Values from experiment

composition	unit cell (experimental)
MgCl2(Mg(OH)2)3 (hexagonal indexing)	a = 3.2 Å, c = 16.65 Å